Reported measurements

When RbI (Fm-3m, NaCl structure) is measured, the unit cell is a = 7.326 Å.